Values from experiment

| compound | Debye temperature [K], lab-measured |
|---|---|
| I8Sn24P19.3 (type-I clathrate, calorimetric) | 265 |
| LuCu2Si2 (polycrystal, from low-temperature T^3 term, calorimetric) | 376 |
| Dy (elastic, 0 K) | 183 |
| KBr (room temperature fit, calorimetric, 298 K) | 177 |